Experimental results

| formula | electron mobility [cm²/(V s)], experimental |
|---|---|
| TlBr (300 K) | 30 |
| GaP (F-43m, zincblende, intrinsic, 77 K) | 2100 |
| AgBr (photoelectrons, drift) | 75 |
| SiO2 (amorphous, film, approximate value) | 30 |